Measured properties

composition & method & linear thermal expansion coefficient [10⁻⁶/K] \\
\hline
W (fiber) & experiment & 4.5 \\
Al2SiO5 (sillimanite, along a) & experiment & 2.3 \\
CaB6 (cubic, 298 to 773 K) & experiment & 5.05 \\
Cr3C2 (293 to 1273 K) & experiment & 10 \\
Cu (373 K) & experiment & 17.18 \\
Si3N4 (298 to 1273 K) & experiment & 2.47 \\
Al2O3 (alumina substrate material) & experiment & 6.7 \\
Al (99.99% pure) & experiment & 24 \\
ZrW2O8 (powder, cubic) & experiment & -9.07 \\
BaTiO3 (unstrained bulk) & experiment & 9.6 \\
SiC & experiment & 5.3 \\
Pt (polycrystal, annealed, 296 K) & experiment & 8.8 \\